Q: What unit cell has been measured for GaN (P63mc, powder, wurtzite)?
A: a = 3.17 Å, c = 5.16 Å.

Task: give the experimental result for Cd(OH)2 (γ, monoclinic).
Answer: unit cell a = 5.63 Å, b = 10.18 Å

Q: What unit cell has been measured for Gd2Si2O7 (powder, type E (orthorhombic))?
A: a = 13.87 Å, b = 5.05 Å, c = 8.3 Å.

Task: give the experimental result for Co2VSn (Fm-3m, L2_1).
Answer: unit cell a = 5.98 Å

Q: What unit cell has been measured for PrBa2Cu2.55Zn0.45O7 (ceramic, oxygen content 7-δ)?
A: a = 3.91 Å, b = 3.92 Å, c = 11.69 Å.

Q: What unit cell has been measured for Co2Ti0.75Al1.25 (Fm-3m, polycrystal, L21 Heusler)?
A: a = 5.82 Å.

Task: give the experimental result for FeU3O10 (powder, hexagonal pseudo-cell, not true cell).
Answer: unit cell a = 3.76 Å, c = 4.03 Å

Task: give the experimental result for Ba3Zn2Fe24O41 (Z-type hexaferrite).
Answer: unit cell a = 5.88 Å, c = 52.37 Å